{"formula": "Gd2(MoO4)3 (along c, 313 K)", "source": "measured", "linear thermal expansion coefficient [10⁻⁶/K]": -4.7}
{"formula": "Al (fcc, 303 to 573 K)", "source": "measured", "linear thermal expansion coefficient [10⁻⁶/K]": 24.9}
{"formula": "Mn3Zn0.5Ag0.5N (Pm-3m, ceramic, cubic antiperovskite, negative expansion region at magnetic transition, 18 K wide)", "source": "measured", "linear thermal expansion coefficient [10⁻⁶/K]": -81}
{"formula": "AlN (ceramic, 170 W/m/K grade substrate, 293 to 573 K)", "source": "measured", "linear thermal expansion coefficient [10⁻⁶/K]": 4.6}
{"formula": "BaTh(VO4)2 (monoclinic, along c, 873 K)", "source": "measured", "linear thermal expansion coefficient [10⁻⁶/K]": 18.7}
{"formula": "Zn (P63/mmc, hcp, in the basal plane, 300 K)", "source": "measured", "linear thermal expansion coefficient [10⁻⁶/K]": 13.2}
{"formula": "Pd2Si", "source": "measured", "linear thermal expansion coefficient [10⁻⁶/K]": 15.5}
{"formula": "Re (along c, 150 K)", "source": "measured", "linear thermal expansion coefficient [10⁻⁶/K]": 3.87}
{"formula": "Fe (α, 173 to 223 K)", "source": "measured", "linear thermal expansion coefficient [10⁻⁶/K]": 9.85}
{"formula": "BeO (ceramic, 293 to 1273 K)", "source": "measured", "linear thermal expansion coefficient [10⁻⁶/K]": 8.9}
{"formula": "Al (polycrystal, 99.5% pure, as cast)", "source": "measured", "linear thermal expansion coefficient [10⁻⁶/K]": 24}
{"formula": "As (trigonal, in the basal plane, 283 K)", "source": "measured", "linear thermal expansion coefficient [10⁻⁶/K]": 1.2}